Mo (Im-3m, bcc, adiabatic, 293 K) by measurement -> bulk modulus 260 GPa
RbI (Fm-3m, rock salt, isothermal, 295 K) by measurement -> bulk modulus 10.52 GPa
CaO (isothermal, 600 K) by measurement -> bulk modulus 104.3 GPa
CuGeO3 (Pmma, orthorhombic, hydrostatic pressure medium) by measurement -> bulk modulus 39.5 GPa
MgGeO3 (R-3, powder, ilmenite, isothermal, K' assumed 4) by measurement -> bulk modulus 187 GPa
Mg0.8Fe0.2SiO3 (orthorhombic pyroxene, adiabatic, 298 K) by measurement -> bulk modulus 109.4 GPa
Rh by measurement -> bulk modulus 274.68 GPa
Fe (bcc) by measurement -> bulk modulus 172 GPa
KCl0.832Br0.168 (adiabatic, 298 K) by measurement -> bulk modulus 17.68 GPa
CaB2Si2O8 (danburite, pressure derivative fixed at 4, 298 K) by measurement -> bulk modulus 113.6 GPa
SiO2 (P3121, α-quartz) by measurement -> bulk modulus 37.1 GPa
Fe (Im-3m, α) by measurement -> bulk modulus 170 GPa
SiC (cubic) by measurement -> bulk modulus 224 GPa
MgAl2O4 (Fd-3m, spinel, adiabatic) by measurement -> bulk modulus 203.1 GPa
Fe0.924O (wüstite, isothermal) by measurement -> bulk modulus 142 GPa
Ca5(PO4)3F (fluorapatite, mineral) by measurement -> bulk modulus 94 GPa
MnFe2O4 (Fd-3m, spinel) by measurement -> bulk modulus 185 GPa
AgGaS2 (I-42d, chalcopyrite) by measurement -> bulk modulus 60 GPa
RbIn(SO4)2(H2O)12 (alum, from single-crystal elastic constants, 298 K) by measurement -> bulk modulus 14.2 GPa
RbCl (adiabatic) by measurement -> bulk modulus 16.3 GPa
YRu4P12 (Im-3, filled skutterudite) by measurement -> bulk modulus 183 GPa
PbF2 (Fm-3m, fluorite, adiabatic, from single-crystal elastic constants, 300 K) by measurement -> bulk modulus 61.07 GPa
Ni (polycrystal, soft, 293 K) by measurement -> bulk modulus 177.2 GPa
BaSO4 (Pnma, barite, adiabatic) by measurement -> bulk modulus 54.5 GPa
Pt60Ni15P25 (amorphous, derived from measured elastic constants, 298 K) by measurement -> bulk modulus 202 GPa
Pb0.884Cd0.116Te (equation-of-state fit to V(p), K' fixed at 4) by measurement -> bulk modulus 33.5 GPa
KAlSi3O8 (hollandite, 298 K) by measurement -> bulk modulus 201.4 GPa
Al2O3 (R-3c, corundum) by measurement -> bulk modulus 251 GPa
Fe (P63/mmc, hcp (ε), approximate; high-pressure phase, extrapolated to zero pressure) by measurement -> bulk modulus 160 GPa
FeOOH (Pnma, goethite, second-order Birch-Murnaghan fit, K' fixed at 4, 298 K) by measurement -> bulk modulus 126 GPa
RbClO4 by measurement -> bulk modulus 17.1 GPa
La (Fm-3m, fcc) by measurement -> bulk modulus 23.1 GPa